compound & method & bond length [Å] \\
\hline
MnCl2(N2H4)2 (for Mn-N) & experiment & 2.3 \\
Na3H5(SeO4)4 (Se-OH, HSeO4 group, for Se-O) & experiment & 1.7 \\
Se (α-cubic, for Se-Se) & experiment & 3 \\
(H3O)2SO4 (C2/c, S(1)-O(1), for S-O, 83 K) & experiment & 1.5 \\
Na5P3O10 (outer P to shared O, for P-O) & experiment & 1.7 \\
CuFe(SO4)2(OH)(H2O)4 (guildite, mean of four short bonds, for Cu-O) & experiment & 2 \\
K3UF7 (for U-F) & experiment & 2.3 \\
NbSe3 (P21/m, NbSe3 type, monoclinic, Nb III-Se(8), prism base, for Nb-Se) & experiment & 2.6 \\